{"formula": "CaC2 (tetragonal)", "source": "measured", "formation enthalpy [kJ/mol]": -62}
{"formula": "LiI(H2O)3 (298 K)", "source": "measured", "formation enthalpy [kJ/mol]": -1192}
{"formula": "Nd2Se3O9 (298 K)", "source": "measured", "formation enthalpy [kJ/mol]": -2846}
{"formula": "TiN (298 K)", "source": "measured", "formation enthalpy [kJ/mol]": -336}
{"formula": "UO2Br2 (298 K)", "source": "measured", "formation enthalpy [kJ/mol]": -1132.6}
{"formula": "PrBr3 (298 K)", "source": "measured", "formation enthalpy [kJ/mol]": -891.4}
{"formula": "Li22Si5", "source": "measured", "formation enthalpy [kJ/mol]": -735}
{"formula": "Mn2B (tetragonal, 298 K)", "source": "measured", "formation enthalpy [kJ/mol]": -91.6}